Measured properties

By experiment, one obtains for ZnO (along c) a transverse speed of sound of 2950 m/s.

Measurements on Ba2NaNb5O15 (orthorhombic mm2, polarised in the bc plane, along 45° from c in the bc plane) yield a transverse speed of sound of 3575 m/s.

By experiment, one obtains for Zn4Si2O7(OH)2(H2O) (hemimorphite, single observed shear mode, near a-b plane; along = direction cosines, along [0.037,-0.999,0.016], 298 K) a transverse speed of sound of 2708 m/s.

Measurements on Ni (fcc, along [100]) yield a transverse speed of sound of 3800 m/s.

By experiment, one obtains for Pb(Mg0.3333Nb0.6667)0.7Ti0.3O3 (after DC poling, along plate thickness, polarised along plate width) a transverse speed of sound of 2895 m/s.

Measurements on Fe (polycrystal, soft iron) yield a transverse speed of sound of 3225 m/s.

Measurements on Zn4Si2O7(OH)2(H2O) (hemimorphite, single observed shear mode, near a-c plane; along = direction cosines, along [-0.985,0.003,-0.176], 298 K) yield a transverse speed of sound of 3248 m/s.

By experiment, one obtains for Ca3TaGa3Si2O14 (langasite type, fast shear, along a) a transverse speed of sound of 3266 m/s.

Measurements on Ti (hexagonal, along c) yield a transverse speed of sound of 3220 m/s.

Measurements on In yield a transverse speed of sound of 710 m/s.

Measurements on (PbS)1.18(TiS2)2 (polycrystal, textured, slower mode, governed by interlayer bonding, in the basal plane) yield a transverse speed of sound of 1120 m/s.

Measurements on SiO2 (quartz, T2 branch, hypersonic, 12.4 GHz, in the basal plane) yield a transverse speed of sound of 3570 m/s.

By experiment, one obtains for Pb (Fm-3m, polycrystal, fcc) a transverse speed of sound of 871 m/s.

By experiment, one obtains for PbTe (Fm-3m, rock salt, along [100], 300 K) a transverse speed of sound of 1277 m/s.

Measurements on Bi6Cu2Se3.6Cl0.4O6 (polycrystal) yield a transverse speed of sound of 1564 m/s.

Measurements on Fe (polycrystal, bcc) yield a transverse speed of sound of 3226 m/s.